According to lab measurements, V (800 K) has a resistivity of 53.1 μΩ cm.
In the laboratory, Cu (film, 500 nm thick patterned line, annealed 400 °C) shows a resistivity of 2.1 μΩ cm.
According to lab measurements, Cu0.977Al0.023 (alloy, composition converted from wt%, 300 K) has a resistivity of 4.65 μΩ cm.
According to lab measurements, W (along [111], 373.15 K) has a resistivity of 7.29 μΩ cm.
According to lab measurements, W0.97Re0.03 (polycrystal, 0.5 mm wire, 1273 K) has a resistivity of 37.8 μΩ cm.
According to lab measurements, Ni (273 K) has a resistivity of 6.58 μΩ cm.
According to lab measurements, Mg (hexagonal, electrical conductivity, in the basal plane, 273 K) has a resistivity of 4.22 μΩ cm.
According to lab measurements, Cu (polycrystal, annealed, commercial purity, 293 K) has a resistivity of 1.724 μΩ cm.
In the laboratory, Bi3Ru3O11 (KSbO3 type, 300 K) shows a resistivity of 2900 μΩ cm.
In the laboratory, In (body-centred tetragonal, along c, 273 K) shows a resistivity of 7.9 μΩ cm.
In the laboratory, W (bulk) shows a resistivity of 5.4 μΩ cm.
In the laboratory, K (273 K) shows a resistivity of 6.55 μΩ cm.